Experimental results

ZnSnP2 (with GaAs, GaAs's edge is higher) | measured | size of the valence band offset 0.13 eV
CdSe (amorphous Si on cleaved CdSe, with Si, Si's edge is higher) | measured | size of the valence band offset 1.2 eV
LaScO3 (film, with Si) | measured | size of the valence band offset 2.5 eV
Si3N4 (film, MBE film, with GaN, Si3N4's edge is higher) | measured | size of the valence band offset 0.6 eV
InN (P63mc, wurtzite, with GaN) | measured | size of the valence band offset 1.05 eV
InP (with In0.53Ga0.47As, In0.53Ga0.47As's edge is higher) | measured | size of the valence band offset 0.36 eV
GaAs ((111) face, ZnO on GaAs(111), type II, with ZnO) | measured | size of the valence band offset 2.39 eV
ZnSe ((110) face, crystalline ZnSe on Ge(110), with Ge, Ge's edge is higher) | measured | size of the valence band offset 1.29 eV
Si3N4 (amorphous, film, with Si, Si's edge is higher) | measured | size of the valence band offset 1.5 eV
(La2O3)0.5(SiO2)0.5 (film, pulsed laser deposited film, with GaN, GaN's edge is higher) | measured | size of the valence band offset 0.9 eV
ZnS ((001) face, Si(001) substrate, with Si) | measured | size of the valence band offset 1.7 eV
MoSe2 (monolayer, approximate value, stacked monolayer heterobilayer, with WSe2, WSe2's edge is higher) | measured | size of the valence band offset 0.3 eV